Values from experiment

By experiment, one obtains for NaNbO3 (at the Curie temperature, 73 K) a spontaneous polarisation of 12 μC/cm².